Values from experiment

Q: What linear thermal expansion coefficient has been measured for Al2O3 (α, along c, 298 to 573 K)?
A: 8 10⁻⁶/K.

Q: What linear thermal expansion coefficient has been measured for BeO (ceramic, packaging ceramic, density 2.9 g/cm3)?
A: 7.2 10⁻⁶/K.

Task: give the experimental result for Pb0.76Ca0.24Co0.02W0.02Ti0.96O3 (ceramic, perovskite, 298 to 523 K).
Answer: linear thermal expansion coefficient -2.5 10⁻⁶/K

Task: give the experimental result for TiSi2 (473 to 1473 K).
Answer: linear thermal expansion coefficient 12.5 10⁻⁶/K

Task: give the experimental result for Tl (in the basal plane, 298 K).
Answer: linear thermal expansion coefficient 26.1 10⁻⁶/K

Q: What linear thermal expansion coefficient has been measured for SiC (ceramic, typical of most product forms, 298 to 773 K)?
A: 3.9 10⁻⁶/K.

Task: give the experimental result for Ag (Fm-3m, fcc, 293 to 373 K).
Answer: linear thermal expansion coefficient 19.6 10⁻⁶/K

Q: What linear thermal expansion coefficient has been measured for TaC0.75 (298 to 1273 K)?
A: 7.12 10⁻⁶/K.